Laboratory data

Cu0.9025Zn0.0975 (400 K) by measurement -> resistivity 4.63 μΩ cm
Tl (electrical conductivity, 298 K) by measurement -> resistivity 18.2 μΩ cm